Reported measurements

composition	magnetic order (lab-measured)
ErRh4B4 (tetragonal, ground state, below re-entrant superconducting transition)	ferromagnetic